Mn₃Ga is a metal (E_g = 0 eV).

Ga₂S₃ possesses a bandgap of approximately 2.84 eV.